Ba4(Nd0.85Bi0.15)9.33Ti18O54 (ceramic, microwave frequency) by measurement -> static permittivity 93.7
Pb0.85Sr0.15Zr0.53Ti0.47O3 (ceramic, poled, constant stress (eps33T), along poling axis) by measurement -> static permittivity 1260
BaTiO3 (film, cubic, at 1 kHz, 0.5 um sol-gel film, 30 nm grains, 298 K) by measurement -> static permittivity 318
Li0.5Nd0.5TiO3 (ceramic, at 4 GHz) by measurement -> static permittivity 80
Mg3Pr4Al44O75 (ceramic, magnetoplumbite, microwave frequency, nominal composition, minor unknown phase) by measurement -> static permittivity 14.5
Ba0.75Sr0.25TiO3 by measurement -> static permittivity 2000
CdSe (P63mc, wurtzite) by measurement -> static permittivity 9.4
Si by measurement -> static permittivity 11.83
TiO2 (ceramic, at about 10 MHz, commercial substrate) by measurement -> static permittivity 87
Pb(Zn0.3333Nb0.6667)0.92Ti0.08O3 ([001]C-poled, free (constant stress), along c) by measurement -> static permittivity 7700
PbCd0.5W0.5O3 (perovskite, 298 K) by measurement -> static permittivity 90
Ca(Al0.5Ta0.5)O3 (ceramic, at microwave frequency) by measurement -> static permittivity 20
(Sr0.8Ca0.2)3Ti2O7 (ceramic, at 2.5 GHz) by measurement -> static permittivity 58
Bi0.47Na0.4371Ag0.0329Ba0.06TiO3 (ceramic, at 1 kHz, 298 K) by measurement -> static permittivity 1050
Na0.82Cd0.18NbO3.09 (ceramic, poled, K3 along poling axis, along c, 298 K) by measurement -> static permittivity 2500
BeO (ceramic, 99% pure, at 10 GHz, 773 K) by measurement -> static permittivity 6.3